GeO2 | experimental | heat capacity 50 J/(mol K)
CaV2O6 (295.93 K) | experimental | heat capacity 166.2 J/(mol K)
KBr (273 K) | experimental | heat capacity 51.8 J/(mol K)
ZnS (298 K) | experimental | heat capacity 46.02 J/(mol K)
CaBi2O4 (298.15 K) | experimental | heat capacity 151.3 J/(mol K)
UO2 (298 K) | experimental | heat capacity 63.6 J/(mol K)
Fe (alpha) | experimental | heat capacity 25.09 J/(mol K)
PbO (296 K) | experimental | heat capacity 48.4 J/(mol K)
FeO (298 K) | experimental | heat capacity 50 J/(mol K)
Ca3Mg(SiO4)2 (merwinite, 298 K) | experimental | heat capacity 252.36 J/(mol K)
HgO (red, 298 K) | experimental | heat capacity 45.77 J/(mol K)
Pb | experimental | heat capacity 28 J/(mol K)
Ag (296 K) | experimental | heat capacity 24.81 J/(mol K)
Zr (P63/mmc, hcp, 293 K) | experimental | heat capacity 25.6 J/(mol K)
InF3 (298 K) | experimental | heat capacity 92 J/(mol K)
Cu (polycrystal, 99.95% electrolytic, annealed, 293 K) | experimental | heat capacity 24.5 J/(mol K)